Laboratory data

## InSb (F-43m, sphalerite, 50 g load)
Measured results
Vickers hardness: 2.2 GPa

## SiC (ceramic, plasma pressure compacted at 1600 C, 99.8% dense)
Measured results
Vickers hardness: 21.1 GPa

## SiC (ceramic, sintered, 1 kg load, 1273 K)
Measured results
Vickers hardness: 8.9 GPa

## (ZrO2)0.972(Y2O3)0.028 (ceramic, tetragonal, 99.9% dense, sintered at 1400 C, minor cubic phase)
Measured results
Vickers hardness: 14.7 GPa

## Al2O3 (corundum)
Measured results
Vickers hardness: 20.9 GPa

## Ag
Measured results
Vickers hardness: 0.26 GPa

## MoAlB (ceramic, hot-pressed, up to 96.7% dense)
Measured results
Vickers hardness: 9.3 GPa

## ZnS (298 K)
Measured results
Vickers hardness: 1.8 GPa

## Be (P63/mmc, hcp, Meyer hardness, 1.08 HV)
Measured results
Vickers hardness: 1.62 GPa

## Nb (1073 K)
Measured results
Vickers hardness: 0.6376 GPa

## In0.1Co4Sb12 (polycrystal, skutterudite, hot-pressed)
Measured results
Vickers hardness: 6.1 GPa

## Al2O3 (ceramic, α, 99.5% pure, about 0% porosity, 17 um grains)
Measured results
Vickers hardness: 14.7 GPa